compound, source, pressure slope of the gap [meV/GPa]
"HgTe (inverted Gamma6-Gamma8 gap, lightly doped p-type, derived from transport data, Hall and resistivity analysis, 295 K)", lab-measured, 121
ZnS (direct gap E0), lab-measured, 57
"GaAs (direct gap, photoluminescence, 20 K)", lab-measured, 107
"CdS (direct gap, linear coefficient)", lab-measured, 42
"SrSi2 (P4332, SrSi2 type)", lab-measured, -8.8
AlSb, lab-measured, -16
"PbTe (direct gap, optical absorption edge, 295 K)", lab-measured, -74
InP, lab-measured, 88
"GaSb (direct, conduction minimum at Gamma)", lab-measured, 150
"TlInSe2 (I4/mcm, TlSe type, indirect gap, optical absorption)", lab-measured, -148
ZnSe (direct gap), lab-measured, 66
"TlInSe2 (TlSe type, indirect gap)", lab-measured, -148
"GaN (P63mc, wurtzite)", lab-measured, 42
CdTe (absorption), lab-measured, 78
"SiC (F-43m, film, 3C, indirect gap, low pressure limit, absorption under pressure)", lab-measured, -4
CdSe (direct gap), lab-measured, 50
"GaP (indirect, Gamma-X)", lab-measured, -11
"ZnSnP2 (I-42d, chalcopyrite, absorption, 300 K)", lab-measured, 75
"SiC (F-43m, 3C, indirect gap, initial slope at zero pressure, corrected for TO(X) phonon shift, optical absorption)", lab-measured, -4
"GaN (P63mc, wurtzite, direct gap, linear coefficient of quadratic fit, from exciton emission shift, photoluminescence under pressure)", lab-measured, 39
"Te (direct, from exponential fit to pressure dependence, laser emission)", lab-measured, -200
"HgTe (inverted Gamma6-Gamma8 gap, lightly doped p-type, derived from transport data, Hall and resistivity analysis, 77.6 K)", lab-measured, 121
"GaAs (F-43m, zincblende, direct gap)", lab-measured, 115
"GaSb (direct, conduction minimum at Gamma)", lab-measured, 160
Si, lab-measured, -14
"Te (direct, from exponential fit to pressure dependence, optical transmission)", lab-measured, -203.4
"GaP (indirect, X1c conduction-band minimum)", lab-measured, -14
"C70 (fullerene, initial slope of absorption edge, optical absorption)", lab-measured, -100